As measured, Na3NO3SO4(H2O) (darapskite, 293 K) is found to have a density of 2.2 g/cm³.
ZnPS3 (monoclinic) was studied experimentally, and its density equals 3.2 g/cm³.
SiO2 (P42/mnm, stishovite, 298 K) was studied experimentally, and its density equals 4.3 g/cm³.
Ca10(PO4)6(OH)2 (ceramic, apatite, sintered, >99.2%) was studied experimentally, and its density equals 3.2 g/cm³.
Be (polycrystal, grade I-70H) was studied experimentally, and its density equals 1.9 g/cm³.
Rh2O3 (R-3c, I, corundum, 298 K) was studied experimentally, and its density equals 8 g/cm³.
Ti (commercial purity, grade 1, 298 K) was studied experimentally, and its density equals 4.5 g/cm³.
SrCO3 (strontianite) was studied experimentally, and its density equals 3.7 g/cm³.